Laboratory data

Experiments find that ZnS (tentative assignment; decay of singly negative Zn vacancy, for Zn) has a vacancy migration energy of 1.04 eV. Experiment gives SrTiO3 (activation energy of oxygen vacancy mobility, high-temperature data, for O) a vacancy migration energy of 1.1 eV. Experiments find that MgO (anion vacancy, migration enthalpy, for O) has a vacancy migration energy of 2.69 eV. Experiments find that Se (for Se, in the basal plane, 415 to 488 K) has a vacancy migration energy of 0.7 eV. Experiment gives KCl (anion vacancy, for Cl) a vacancy migration energy of 0.89 eV. Experiments find that CoO (Fm-3m, rocksalt, cation-deficient; tracer diffusivity divided by total vacancy concentration, for Co) has a vacancy migration energy of 1.41 eV. Experiments find that MgO (for Mg) has a vacancy migration energy of 2.2 eV. Experiment gives NaCl (cation vacancy, migration enthalpy, for Na) a vacancy migration energy of 0.65 eV.